Measured properties

In the laboratory, CaWO4 (I41/a, scheelite, printed as specific gravity) shows a density of 6.1 g/cm³.
In the laboratory, Eu (Im-3m, bcc, 298 K) shows a density of 5.245 g/cm³.